Table 2. Band-gap energy of some solids
Material	Eg (eV)
URuAl	0
UPt4Au	0